Laboratory data

compound	linear thermal expansion coefficient (lab-measured) [10⁻⁶/K]
Al2O3 (ceramic, 298 to 1773 K)	9.6
LaSrAlO4 (I4/mmm, powder, K2NiF4 type, along c, 298 to 1273 K)	17.75
SiC (ceramic, α, 298 to 1273 K)	4.4
Zn (P63/mmc, hcp)	30
Se (polycrystal, hexagonal, 295 K)	40
KI (Fm-3m, NaCl structure, 800 K)	53.4
Mg (P63/mmc, hcp, along c, 296.5 to 373 K)	23.8
Ag (polycrystal, 273 to 373 K)	19.4
Ca5(PO4)3F (fluorapatite, melt-grown, 5 wt% CaF2 deficient, along c)	9.1
H2O (ice, 233 K)	47.4
CsAl(SO4)2(H2O)12 (293 K)	27.3
Al6Si2O13 (mullite, along b, 573 to 1273 K)	6
LiF (300 K)	33.7
B4C (ceramic, mean up to the stated temperature)	7.1
Ni (273 to 1273 K)	16.8
MoSi2 (polycrystal, hot-pressed, about 3.5% porosity, 298 to 1773 K)	9.2